By experiment, one obtains for Pb4O2(OH)2(SO4) (triclinic) a unit cell of a = 6.378 Å, b = 7.454 Å, c = 10.308 Å. By experiment, one obtains for LuGaZn2O5 (P63/mmc, (1,2)-type) a unit cell of a = 3.365 Å, c = 22.05 Å. Measurements on SnTaS2 (P63/mmc, 295 K) yield a unit cell of a = 3.305 Å, c = 17.434 Å. By experiment, one obtains for Eu3Fe5O12 (Ia-3d, garnet) a unit cell of a = 12.498 Å. Measurements on AgMgAs (F-43m, C1_b) yield a unit cell of a = 6.21 Å. Measurements on HFe3Al2(PO4)4F(H2O)18 (mcauslanite, triclinic) yield a unit cell of a = 10.055 Å, b = 11.568 Å, c = 6.888 Å. By experiment, one obtains for Cu22Sn9.25Sb0.75S32 (polycrystal, cubic) a unit cell of a = 10.835 Å. Measurements on BiFeO3 (R3c, powder, rhombohedral perovskite, calcined at 840 C, multiphase sample) yield a unit cell of a = 5.574 Å, c = 13.856 Å. By experiment, one obtains for Mn1.03Pd0.97 (P4/mmm, CuAuI type, face-centred tetragonal cell, 298 K) a unit cell of a = 4.07 Å, c = 3.59 Å. By experiment, one obtains for NaCdIn2(PO4)3 (monoclinic) a unit cell of a = 12.517 Å. By experiment, one obtains for Na6Be2Al2Si16O39(OH)2(H2O)1.5 (P-3m1, leifite) a unit cell of a = 14.352 Å, c = 4.852 Å. By experiment, one obtains for Mg5Si6 (β″) a unit cell of a = 15.16 Å, b = 4.05 Å, c = 6.74 Å. Measurements on Cs3Rh2Cl9 (hexagonal, K3W2Cl9-related) yield a unit cell of a = 7.19 Å, c = 17.94 Å. Measurements on SiO2 (low-tridymite, hexagonal supercell, 864 SiO2 per cell) yield a unit cell of a = 30.08 Å, c = 49.08 Å. Measurements on (UO2)H(PO3)3 (monoclinic P21/b, P21/b setting, unique axis c) yield a unit cell of a = 9.811 Å, b = 20.814 Å, c = 8.695 Å. By experiment, one obtains for Ca2Mg5Si8O22(OH)2 (tremolite) a unit cell of c = 5.26 Å.